Task: give the experimental result for Ni (298 K).
Answer: Young's modulus 218 GPa

Task: give the experimental result for ZnS (m-ZnS grade).
Answer: Young's modulus 88 GPa

Q: What Young's modulus has been measured for Ti0.6971Nb0.2372Zr0.0483Ta0.0174 (Im-3m, polycrystal, β (bcc), composition converted from wt%)?
A: 59.9 GPa.

Task: give the experimental result for SiC (F-43m, polycrystal, 3C, coated-particle layer deposited at 1500 C, 298 K).
Answer: Young's modulus 378 GPa

Task: give the experimental result for Cu (fcc, 298 K).
Answer: Young's modulus 125 GPa

Q: What Young's modulus has been measured for Ni (polycrystal, cast)?
A: 210 GPa.

Q: What Young's modulus has been measured for Ti?
A: 110.2 GPa.

Q: What Young's modulus has been measured for MgO (Fm-3m, rock salt)?
A: 314 GPa.

Task: give the experimental result for Si ((100) face).
Answer: Young's modulus 130.2 GPa

Task: give the experimental result for BeO (1363 K).
Answer: Young's modulus 190 GPa

Task: give the experimental result for BN (ceramic, hexagonal, hot-pressed, parallel to pressing, 973 K).
Answer: Young's modulus 10.34 GPa

Q: What Young's modulus has been measured for GaAs (F-43m, zincblende, on (111) plane, along in (111) plane)?
A: 121.3 GPa.

Task: give the experimental result for Be (P63/mmc, hcp).
Answer: Young's modulus 298 GPa

Q: What Young's modulus has been measured for Ca2SiO4?
A: 140 GPa.

Task: give the experimental result for AlB2 (platelet).
Answer: Young's modulus 500 GPa

Q: What Young's modulus has been measured for Cd?
A: 63.5 GPa.

Q: What Young's modulus has been measured for Mg (polycrystal, hexagonal)?
A: 44.1 GPa.

Task: give the experimental result for Al (polycrystal, 99.992% pure, H111 sheet).
Answer: Young's modulus 69 GPa

Task: give the experimental result for W (commercial purity, 298 K).
Answer: Young's modulus 400 GPa

Task: give the experimental result for Be (α, hexagonal).
Answer: Young's modulus 293 GPa

Q: What Young's modulus has been measured for Al (polycrystal, powder metallurgy, sintered 600 C, rolled 500 C, full density)?
A: 70 GPa.

Q: What Young's modulus has been measured for BN (ceramic, hot-pressed, 5% porosity)?
A: 83 GPa.

Task: give the experimental result for C (diamond, 298 K).
Answer: Young's modulus 1000 GPa

Task: give the experimental result for Zn (polycrystal, 298 K).
Answer: Young's modulus 100.7 GPa

Q: What Young's modulus has been measured for SiC (ceramic, pressureless-sintered)?
A: 405 GPa.

Task: give the experimental result for W (cubic, 298 K).
Answer: Young's modulus 409.83 GPa

Q: What Young's modulus has been measured for BeO (ceramic, typical value)?
A: 345 GPa.

Q: What Young's modulus has been measured for Cr7C3?
A: 372 GPa.

Task: give the experimental result for Rh (fcc).
Answer: Young's modulus 380 GPa

Task: give the experimental result for CaCO3 (calcite).
Answer: Young's modulus 85 GPa

Q: What Young's modulus has been measured for Fe (α (bcc), 298 K)?
A: 215 GPa.

Task: give the experimental result for Si3N4 (amorphous, film, LPCVD).
Answer: Young's modulus 300 GPa